InAs (at the band-gap photon energy) was studied experimentally, and its refractive index equals 3.5.
As measured, GaAs (average index) is found to have a refractive index of 3.6.
As measured, CuI (at 532 nm) is found to have a refractive index of 2.4.
Ir (at 632.8 nm) was studied experimentally, and its refractive index equals 2.5.
ZnSe (at 10600 nm, cubic) was studied experimentally, and its refractive index equals 2.4.
Ca5(PO4)3F (at 589 nm, fluorapatite, synthetic) was studied experimentally, and its refractive index equals 1.6.
As measured, MgF2 (P42/mnm, at 643.85 nm, sellaite, in the basal plane, 292.65 K) is found to have a refractive index of 1.4.
BaSO4 (powder, barite, mean index, mineral filler grade) was studied experimentally, and its refractive index equals 1.6.
NaCa2Al5Si5O20(H2O)6 (at 589 nm, thomsonite, greatest principal value) was studied experimentally, and its refractive index equals 1.5.
As measured, ZnSe (at 589 nm, cubic) is found to have a refractive index of 2.6.
As8Se92 (amorphous, infrared-transmitting glass) was studied experimentally, and its refractive index equals 2.5.
As measured, Cu24Pb26Ag9Cl62(OH)48 (Pm-3m, at 589 nm, boleite) is found to have a refractive index of 2.
As measured, Ag (at 196 nm, bulk sample) is found to have a refractive index of 1.1.
As measured, NH4HF2 (at 589.6 nm, solid, single value for anisotropic crystal) is found to have a refractive index of 1.4.
PbSb2O6 (at 589 nm, rosiaite, along c) was studied experimentally, and its refractive index equals 1.9.
As measured, CdGeP2 (at 850 nm, in the basal plane, 300 K) is found to have a refractive index of 3.4.
ZnSe (F-43m, at 1058 nm, zincblende) was studied experimentally, and its refractive index equals 2.5.
LiInSe2 (at 2000 nm, as-grown crystal, n_X, least principal value) was studied experimentally, and its refractive index equals 2.3.
As measured, Mg5Fe(PO4)4(H2O)16 (at 589 nm, least principal value) is found to have a refractive index of 1.5.
As measured, AlF3 (infrared) is found to have a refractive index of 1.3.
As measured, BaTiO3 (at 589 nm, middle principal value) is found to have a refractive index of 2.4.
As measured, SiO2 (at 1000 nm, α-quartz, in the basal plane) is found to have a refractive index of 1.5.
MgO (film, at 550 nm, crystalline film) was studied experimentally, and its refractive index equals 1.7.
As measured, NH4Pr(SeO4)2 (at 589 nm, greatest principal value) is found to have a refractive index of 1.7.